Experimental results

Q: What superconducting temperature has been measured for FeTe0.55Se0.45 (approximate)?
A: 14 K.

Q: What superconducting temperature has been measured for Mo6S8?
A: 1.8 K.

Task: give the experimental result for Hf0.5Ta0.5.
Answer: superconducting temperature 6.7 K

Task: give the experimental result for PdBi2 (I4/mmm, β).
Answer: superconducting temperature 5.2 K

Q: What superconducting temperature has been measured for KCa2Fe4As4F2 (I4/mmm, 12442 type, maximum Tc)?
A: 33 K.

Task: give the experimental result for (Tl0.65Hg0.35)2Sr2Ca2Cu3O9.65 (I4/mmm, 2223, nominal composition before annealing; oxygen reduced by 40 min Ar/H2 anneal).
Answer: superconducting temperature 116 K

Q: What superconducting temperature has been measured for Cr5Mo35W12Re35Ru13C20 (β-Mn type)?
A: 5.49 K.

Q: What superconducting temperature has been measured for (Hg0.5Tl0.5)2Ba2Ca2Cu3O10 (2223, Ar annealed, overdoped, nominal oxygen content)?
A: 90 K.

Q: What superconducting temperature has been measured for V3Ga (zero-disorder value)?
A: 14.3 K.

Task: give the experimental result for ErBa2Cu3O6.95 (orthorhombic 123, approximate, value for the 123 family).
Answer: superconducting temperature 90 K

Task: give the experimental result for La1.89Ce0.11CuO4 (film, film directly on MgO, poor film quality).
Answer: superconducting temperature 15 K

Task: give the experimental result for Sr2Nd1.5Ce0.5NbCu2O10 (oxygen deficient, O10-delta).
Answer: superconducting temperature 28 K

Q: What superconducting temperature has been measured for NbC?
A: 11.6 K.

Task: give the experimental result for YRh4B4 (upper end of transition width, zero pressure).
Answer: superconducting temperature 10.61 K

Task: give the experimental result for Mo2BC (orthorhombic).
Answer: superconducting temperature 7.1 K

Q: What superconducting temperature has been measured for ScNi2B2C (I4/mmm, approximate; metastable phase quenched from high temperature)?
A: 15 K.

Task: give the experimental result for Gd0.20Dy0.13Ho0.10Er0.15Tm0.09Yb0.20Lu0.15Ba2Cu3O7 (whisker, zero-resistance Tc, oxygen content 7-δ).
Answer: superconducting temperature 89.4 K

Q: What superconducting temperature has been measured for La1.8Ba0.2CuO3.9F0.11 (214 structure, transition midpoint)?
A: 25 K.

Q: What superconducting temperature has been measured for Nb0.222U0.778 (Im-3m, A2)?
A: 1.98 K.

Task: give the experimental result for HgBa2CaCu2O6 (Hg-1212).
Answer: superconducting temperature 128 K

Task: give the experimental result for Nb (film, ion-beam sputtered, laser annealed, highest value).
Answer: superconducting temperature 8.5 K

Task: give the experimental result for Ir0.69Y0.31 (Fd-3m, C15).
Answer: superconducting temperature 1.98 K

Q: What superconducting temperature has been measured for Sn1.2Mo6.35S8 (Chevrel phase, nominal composition)?
A: 10.4 K.

Q: What superconducting temperature has been measured for Zr (crystalline element)?
A: 0.61 K.